Measurements on P (sublimation enthalpy to monatomic gas, 298.15 K) yield a cohesive energy of 75.62 kcal/mol.